| Material | Band gap (eV) |
|---|---|
| SiZr₃ | 0 |
| Ga₃Zr₅ | 0 |
| Zr₅Si₃ | 0 |
| ZrI₂ | 0.1 |